Measured properties

HgCl2 was studied experimentally, and its melting point equals 287 °C.